## HgS (α (cinnabar))
Lab-measured results
elastic constant C33: 49 GPa

## AlN (hexagonal, extracted by fitting measured SAW data)
Lab-measured results
elastic constant C33: 362 GPa

## FeSiO3 (ferrosilite, orthorhombic pyroxene, 298 K)
Lab-measured results
elastic constant C33: 175 GPa

## Ni80P20 (amorphous, film, electroless film, transversely isotropic, axis 3 = growth direction, 303 K)
Lab-measured results
elastic constant C33: 85 GPa

## C16AsF5 (stage 2)
Lab-measured results
elastic constant C33: 36 GPa

## NaFe3B3Al6Si6O27(OH)3F (schorl)
Lab-measured results
elastic constant C33: 174 GPa

## B (trigonal, 298 K)
Lab-measured results
elastic constant C33: 473 GPa

## SrSO4 (celestite, 298 K)
Lab-measured results
elastic constant C33: 129 GPa